Experimental results

Measurements on NpAl2 (Fd-3m, Cu2Mg type) yield a unit cell of a = 7.785 Å. Measurements on FeOOH (powder, goethite, natural mineral in iron ore) yield a unit cell of a = 4.6 Å, b = 9.94 Å, c = 3.02 Å. Measurements on Co2VAl (L2_1/B2, partial B2 disorder) yield a unit cell of a = 5.77 Å. Measurements on Pt5Al3 (orthorhombic) yield a unit cell of a = 5.413 Å, b = 10.73 Å, c = 3.95 Å. By experiment, one obtains for Sr2LaF7 (Fm-3m, fluorite type (C1), solid solution 66SrF2-33LaF3) a unit cell of a = 5.85 Å. By experiment, one obtains for RbUF6 a unit cell of a = 8.06 Å, b = 11.89 Å, c = 5.82 Å. Measurements on Ag2Te (Im-3m, high-temperature bcc, 1123 K) yield a unit cell of a = 5.329 Å. Measurements on Sm2Fe17N1.0 (R-3m, Th2Zn17 type) yield a unit cell of a = 8.62 Å, c = 12.51 Å. By experiment, one obtains for Zr (Im-3m, BCC, phase stable above 862 C) a unit cell of a = 3.609 Å. Measurements on Li5TiAs3 (cubic, disordered fluorite-related) yield a unit cell of a = 6.14 Å. Measurements on Li2MoTeO6 yield a unit cell of a = 5.383 Å, b = 13.003 Å, c = 6.981 Å. By experiment, one obtains for FePO4 (heterosite) a unit cell of a = 5.83 Å, b = 9.76 Å, c = 4.769 Å.